Measured properties

compound	cohesive energy (experimental) [eV per atom]
Sn	3.12
Ti5O9 (triclinic, 0 K)	6.5731
Na (energy to vaporize solid metal to atoms)	1.12
HgCl2	1.84